Laboratory data

composition, source, linear thermal expansion coefficient [10⁻⁶/K]
"Al2O3 (ceramic, commercial substrate ceramic)", lab-measured, 6.8
"Al (Fm-3m, fcc, 293 to 473 K)", lab-measured, 24
"Ni (commercial purity, annealed sheet, 298 to 873 K)", lab-measured, 15.5
"MgO (ceramic, 93.3% dense, 298 to 2573 K)", lab-measured, 19
TiN (293 to 1273 K), lab-measured, 9.3
"Fe (Im-3m, α, 298 to 773 K)", lab-measured, 14.3
"Be (polycrystal, S-200FH grade beryllium, 300 K)", lab-measured, 11.4
"TlAlSiO4 (powder, ABW, Pc21n axis setting, along a, 298 to 1273 K)", lab-measured, -8.5
"ZnS (α (hexagonal), along c)", lab-measured, 4.59
"MnO2 (β, along c, 298 to 773 K)", lab-measured, 6.93
"Ga2O3 (β, along b, 300 K)", lab-measured, 4.2
"GaN (P63mc, wurtzite, in the basal plane, 600 K)", lab-measured, 4.52